Laboratory data

Experiments find that CuBr2(H2O)4 has a formation enthalpy of -1325 kJ/mol.
Experiments find that Li2S (cubic) has a formation enthalpy of -447 kJ/mol.
Experiment gives SrBr2(H2O)6 a formation enthalpy of -2527 kJ/mol.
Experiments find that K2BeCl4 (298 K) has a formation enthalpy of -1406.7 kJ/mol.
Experiments find that CaH2 (298.15 K) has a formation enthalpy of -189 kJ/mol.
Experiment gives AlBr3 (298 K) a formation enthalpy of -527 kJ/mol.
Experiment gives LaN (298 K) a formation enthalpy of -301.7 kJ/mol.
Experiment gives CaS a formation enthalpy of -479 kJ/mol.